Y2C3 has no band gap: it is a metal.

Take the band gap of CF0.5 to be 2.2 eV.